Values from experiment

| formula | melting point [°C], experimental |
|---|---|
| Tm (hcp) | 1545 |
| CaSO4 | 1465 |
| BaF2 (cubic) | 1354 |
| NaF (Fm-3m, rock-salt) | 993 |
| Rb2Si4O9 | 870 |
| K2SO4 | 1080 |
| IBr (orthorhombic) | 40 |
| CsRh(SO4)2(H2O)12 | 111 |
| AgCl | 457.7 |
| Ga15Pu2 (incongruent) | 60 |
| BeO (approximate) | 2550 |
| CoAl3 (incongruent) | 1135 |